formula, source, heat of fusion [kJ/mol]
FeI2, experimental, 39
FeS (I), experimental, 32.34
Zr, experimental, 20.07
SnBr4, experimental, 12.5
GdCl3, experimental, 40.585
MgF2, experimental, 58.16
VSi2, experimental, 158
SrBr2, experimental, 10.12
SnTe, experimental, 45.2
InS, experimental, 35.98
CNCl, experimental, 9.372
CdI2, experimental, 20.7